## CdS (P63mc, film, wurtzite, direct, Al-doped, Al/Cd 0.05 in bath, Tauc plot from absorbance)
Experimental results
optical gap: 2.37 eV

## CdS (P63mc, film, wurtzite, direct allowed transition, optical transmission)
Experimental results
optical gap: 2.39 eV

## Bi2S3 (film, direct allowed transition, nanocrystalline as-deposited film, photoconductivity spectral response)
Experimental results
optical gap: 1.3 eV

## CdGeAs2 (amorphous, photon energy where absorption coefficient is 100 cm-1, 298 K)
Experimental results
optical gap: 0.82 eV

## NaCl
Experimental results
optical gap: 8.4 eV

## ZnO (film, Tauc plot)
Experimental results
optical gap: 3.54 eV

## In2Te3 (optical measurements)
Experimental results
optical gap: 1.1 eV

## FeSi2 (direct)
Experimental results
optical gap: 0.85 eV

## ZnFe2O4 (Fd-3m, spinel, bulk)
Experimental results
optical gap: 1.9 eV

## LiTaO3 (powder, sol-gel, heat treated at 800 °C, UV-Vis absorption edge extrapolation)
Experimental results
optical gap: 4.8 eV

## Cu2O (powder, direct-gap Tauc plot, solvothermal microspheres 300-900 nm, diffuse reflectance Tauc plot)
Experimental results
optical gap: 1.9 eV

## In3Se4 (approximate, self-doped n-type)
Experimental results
optical gap: 0.55 eV

## BaO (approximate value, optical measurements)
Experimental results
optical gap: 4.0 eV

## As2S3 (amorphous, Tauc plot)
Experimental results
optical gap: 2.32 eV

## PbS (Fm-3m, rock-salt, direct, 300 K)
Experimental results
optical gap: 0.41 eV

## SbSI (light polarised perpendicular to c, at absorption coefficient about 100 cm-1, optical absorption edge, in the basal plane)
Experimental results
optical gap: 1.96 eV

## K0.83Fe1.53Se2 (indirect, rough value from extrapolation, infrared optical conductivity, in the basal plane)
Experimental results
optical gap: 0.03 eV

## TiO2 (I41/amd, film, anatase, undoped, spray-deposited, Tauc plot)
Experimental results
optical gap: 3.45 eV

## ZnO (direct, from (Qhν)^2 vs hν intercept, photocurrent spectroscopy)
Experimental results
optical gap: 3.2 eV

## Cd0.07Zn0.93O (film, trace of cadmium-rich phase, optical absorption, 298 K)
Experimental results
optical gap: 3.0 eV

## Cr(OH)3 (film, passive film on Cr, photocurrent spectroscopy)
Experimental results
optical gap: 2.4 eV

## SnS2 (film, hexagonal, indirect, chemical bath deposited)
Experimental results
optical gap: 2.05 eV

## In2O3 (film, direct allowed, 50 nm thick, annealed at 300 C, Tauc plot)
Experimental results
optical gap: 3.62 eV

## Lu2O3 (Ia-3, film, C-form, fundamental absorption edge, films 60-400 nm thick, 298 K)
Experimental results
optical gap: 5.52 eV

## Si (amorphous, film, hydrogenated a-Si:H, protocrystalline, transmission and reflection)
Experimental results
optical gap: 1.75 eV

## PbS (approximate transmission edge)
Experimental results
optical gap: 0.41 eV

## LiNbO3 (amorphous, film, direct transition, as-grown in Ar(60%)+O2(40%), optical absorption)
Experimental results
optical gap: 4.0 eV

## Zn(OH)F (indirect transition assumed in Tauc analysis, UV-Vis Tauc plot, 298 K)
Experimental results
optical gap: 3.25 eV

## GeS (amorphous, film, approximate, quadratic extrapolation, possibly nonstoichiometric, optical absorption)
Experimental results
optical gap: 1.5 eV

## ZnO (film, direct transition, sputtered film on fused quartz, Tauc plot from transmittance)
Experimental results
optical gap: 3.29 eV

## Zn0.995Ni0.005O (P63mc, film, wurtzite, direct, nominal 0.5 at% Ni, spray-deposited, Tauc plot, 298 K)
Experimental results
optical gap: 3.23 eV

## SnS (Pnma, film, orthorhombic)
Experimental results
optical gap: 1.35 eV